Values from experiment

Experiment gives Te (3d5/2, surface partly oxidised by air, for Te) a core-level binding energy of 572 eV.
Experiment gives ZnS (powder, 2p1/2, for S) a core-level binding energy of 162.87 eV.
Experiments find that Au (4f5/2 (N6), for Au) has a core-level binding energy of 87.3 eV.
Experiments find that Pt (3p3/2, for Pt) has a core-level binding energy of 2645 eV.